Experimental results

Researchers measured CaSO4 (at 589 nm, γ-anhydrite (soluble anhydrite, anhydrite III), hexagonal, varies with preparation, along c) and found that its refractive index is 1.6.